When InAs (298 K) is measured, the Grüneisen parameter is 0.54.
When Pb (heat capacity taken from Debye model, 298 K) is measured, the Grüneisen parameter is 3.06.
When KCl (650 K) is measured, the Grüneisen parameter is 1.46.
Researchers measured KCl (298 K) and found that its Grüneisen parameter is 1.54.
When K (derived from tabulated expansion, bulk modulus, density and specific heat) is measured, the Grüneisen parameter is 1.546.
When Zn2GeO4 (phenacite, high-temperature limit) is measured, the Grüneisen parameter is 0.31.
When TiO2 (P42/mnm, rutile, thermal, from Hill average bulk modulus, 298 K) is measured, the Grüneisen parameter is 1.657.
Researchers measured Cr and found that its Grüneisen parameter is 1.19.
Researchers measured Mg (close-packed) and found that its Grüneisen parameter is 1.6.
Researchers measured Fe and found that its Grüneisen parameter is 1.69.
When Cu (derived from expansion, compressibility and heat capacity) is measured, the Grüneisen parameter is 1.96.
Researchers measured KTaO3 (Pm-3m, perovskite, 298 K) and found that its Grüneisen parameter is 1.3.